Measured properties

## Zn (at 589 nm)
Measured results
reflectance: 74 %

## Se (P3121, at 400 nm, trigonal, R2, maximum of anisotropic section)
Measured results
reflectance: 38 %

## SiO2 (at 7900 nm, quartz)
Measured results
reflectance: 2 %

## Rh (film, at 10000 nm, freshly evaporated)
Measured results
reflectance: 96 %

## Cr (film, at 550 nm)
Measured results
reflectance: 56 %

## Ga (at 589 nm, solid, melted between cover glasses and recrystallised)
Measured results
reflectance: 71 %

## SrTiO3 (polycrystal, at 8e+06 nm)
Measured results
reflectance: 74 %

## Tl2Sb6As4S16 (Pna21, at 700 nm, pierrotite, R2, higher reflectance of polished section)
Measured results
reflectance: 30 %

## KCl (at 1060 nm, mainly polished surfaces, 298 K)
Measured results
reflectance: 4 %

## Ag3CuS2 (I41/amd, at 640 nm, jalpaite, R2, higher of two polarised values)
Measured results
reflectance: 31 %

## HgS (metacinnabarite, in air, visible light, rounded)
Measured results
reflectance: 25 %

## Ag (at 700 nm, polished surface, 293 K)
Measured results
reflectance: 96 %